Reported measurements

composition & method & density [g/cm³] \\
\hline
SiC (ceramic, hot-pressed, under 1% porosity) & experiment & 3.2 \\
P (black, orthorhombic) & experiment & 2.699 \\
Cu2Ca2Si3O10(H2O)2 (P21/m, kinoite, calculated from unit cell) & experiment & 3.193 \\
Eu (initial density of shock samples) & experiment & 5.19 \\
KAgO (I-4, tetragonal, X-ray density) & experiment & 4.04 \\
HgS (cinnabar) & experiment & 8.05 \\
Er (298 K) & experiment & 9.01 \\
BeO (P63mc, ceramic, wurtzite, guideline value, technical ceramic) & experiment & 3.01 \\
Ag2MnSnS4 (monoclinic, calculated from X-ray cell) & experiment & 4.56 \\
Cd3N2 (cubic) & experiment & 7.67 \\
Al2O3 (δ) & experiment & 3.65 \\
GaTlSnS4 (α, monoclinic) & experiment & 4.695 \\